## Pt (cubic, 298 K)
Measured results
elastic constant C12: 251 GPa